Laboratory data

[measured] MnCl2 (for Mn): effective paramagnetic moment = 5.8 μB
[measured] FeCl2(H2O)4 (for Fe): effective paramagnetic moment = 5.2 μB